formula	melting point (measured) [°C]
TeCl4	224